Measured properties

According to lab measurements, SiC (maximum, doped during sublimation growth, for Mn) has a solid solubility of 3e+17 per cm³.
According to lab measurements, Si (at the melting point, oxygen-free float-zone silicon, for C) has a solid solubility of 3.5e+17 per cm³.
According to lab measurements, Ge (for Au) has a solid solubility of 3e+16 per cm³.
According to lab measurements, Si (from Arrhenius fit to measured data, for Pt, 1273 K) has a solid solubility of 1.6e+16 per cm³.
According to lab measurements, Ge (approximate, read from curve, Sb-doped Ge, for Be, 1193 K) has a solid solubility of 3e+16 per cm³.
According to lab measurements, Si (equilibrium solubility limit, for As) has a solid solubility of 1.5e+21 per cm³.
In the laboratory, Si (from Arrhenius fit to measured data, for Pt, 1273 K) shows a solid solubility of 2.2e+16 per cm³.
According to lab measurements, SiC (P63mc, 6H, at above 2500 C, for As) has a solid solubility of 5e+16 per cm³.